Laboratory data

| composition | cohesive energy [kJ/mol], lab-measured |
|---|---|
| Te (enthalpy of atomization at room temperature, 298 K) | 197 |
| La (enthalpy of atomisation at 298 K, 298 K) | 435.1 |
| Mg (standard sublimation enthalpy) | 150 |
| Na2CrO4 (enthalpy of atomisation at 298 K, 298 K) | 2950.1 |
| Li (Im-3m, bcc, standard sublimation enthalpy) | 161 |
| Hf (atomisation enthalpy at 298.15 K, 298 K) | 619.2 |
| Ga (standard enthalpy of atomisation) | 277 |
| Ti (hcp, atomization enthalpy at 298 K, 298 K) | 469.9 |